Laboratory data

Q: What unit cell has been measured for Tl0.267Rb0.267Fe2Se2 (I4/mmm, powder, I4/mmm 122 phase, minority phase in phase-separated crystals, along a, 400 K)?
A: a = 3.855 Å.

Task: give the experimental result for Al2O3 (γ).
Answer: unit cell a = 8.01 Å

Q: What unit cell has been measured for Ta0.395Rh0.605 (α1, orthorhombic)?
A: a = 2.822 Å, b = 4.742 Å, c = 13.551 Å.

Task: give the experimental result for Cs2AgF4 (I4/mmm, K2NiF4 type).
Answer: unit cell a = 4.581 Å, c = 14.192 Å

Task: give the experimental result for PtSe2 (P-3m1, CdI2 type).
Answer: unit cell a = 3.73 Å, c = 5.07 Å

Task: give the experimental result for SrCd11 (body-centred tetragonal).
Answer: unit cell a = 12.02 Å, c = 7.69 Å

Q: What unit cell has been measured for Ca3Gd(PO4)3 (I-43d, powder, eulytite)?
A: a = 9.857 Å.

Task: give the experimental result for Ta2O5 (pseudohexagonal).
Answer: unit cell a = 3.6 Å, c = 3.88 Å

Task: give the experimental result for AlN (powder, hexagonal).
Answer: unit cell a = 3.115 Å, c = 4.984 Å

Q: What unit cell has been measured for Ni3S4 (Fd-3m, polydymite)?
A: a = 9.46 Å.

Task: give the experimental result for TaCo2 (Fd-3m, MgCu2 type (C15)).
Answer: unit cell a = 6.732 Å

Task: give the experimental result for Cd4GeSe6 (monoclinic).
Answer: unit cell a = 12.937 Å